CaAl2Si2O8 (at 589 nm, anorthite, mean index, crystalline phase in bone china) | measured | refractive index 1.6
Au (at 10000 nm) | measured | refractive index 7.4
Be3Al2Si6O18 (at 589 nm, beryl (aquamarine), least principal value) | measured | refractive index 1.6
NaNO3 (at 589 nm, soda niter, along c) | measured | refractive index 1.3
FeTa2O6 (at 671 nm, tapiolite) | measured | refractive index 2.3
NaCaB5O9(H2O)5 (P21/c, at 589 nm, probertite, least principal value) | measured | refractive index 1.5
Na4P2O7(H2O)10 (at 671 nm, greatest principal value) | measured | refractive index 1.5
FeBO3 (R-3c, at 525 nm, calcite type) | measured | refractive index 2.1
CaSiO3 (at 589 nm, wollastonite-Tc (triclinic), least principal value) | measured | refractive index 1.6
FeWO4 (at 671 nm, ferberite, natural crystal, middle principal value) | measured | refractive index 2.4
KBr (at 546 nm, 293 K) | measured | refractive index 1.6
LaF3 (at 1064 nm, in the basal plane, 300 K) | measured | refractive index 1.6
Fe7Si8O22(OH)2 (at 589 nm, grunerite, monoclinic, greatest principal value) | measured | refractive index 1.7
SiO2 (at 589 nm, tridymite, middle principal value) | measured | refractive index 1.5
Ta2O5 (amorphous, film, at 1064 nm, ion beam sputtered, DIBS coater) | measured | refractive index 2
Mg5(CO3)4(OH)2(H2O)4 (at 589 nm, hydromagnesite, greatest principal value) | measured | refractive index 1.5